Reported measurements

[lab-measured] LaMnO3 (perovskite, ferromagnetic (001) planes, antiparallel along z): magnetic order = antiferromagnetic
[lab-measured] Cr2O3 (trigonal): magnetic order = antiferromagnetic
[lab-measured] Mn3NiN (Gamma5g structure below 163 K): magnetic order = antiferromagnetic
[lab-measured] Ni3Mn (ordered, atomically ordered state, after annealing): magnetic order = ferromagnetic
[lab-measured] CuSO4(NH3)4(H2O): magnetic order = antiferromagnetic
[lab-measured] FeWO4 (ferromagnetic chains, antiferromagnetic alignment of layers): magnetic order = antiferromagnetic
[lab-measured] La2CuO4 (57Co-doped, oxygen-deficient La2CuO4-y, 78 K): magnetic order = antiferromagnetic
[lab-measured] MnCO3 (with weak ferromagnetism): magnetic order = antiferromagnetic
[lab-measured] CeIn3: magnetic order = antiferromagnetic
[lab-measured] La2CuO3.97 (oxygen-deficient y = 0.03): magnetic order = antiferromagnetic
[lab-measured] Ba3CoSb2O9 (120° structure in zero field): magnetic order = antiferromagnetic
[lab-measured] CrSBr (A-type): magnetic order = antiferromagnetic
[lab-measured] Fe0.34TaS2: magnetic order = ferromagnetic
[lab-measured] CaMnO3 (G-type, insulator): magnetic order = antiferromagnetic
[lab-measured] CaMnO3 (below 35 kOe, possibly canted): magnetic order = antiferromagnetic
[lab-measured] Mn1.88Cr0.12Sb (low-temperature phase, first-order change to ferrimagnetic on heating): magnetic order = antiferromagnetic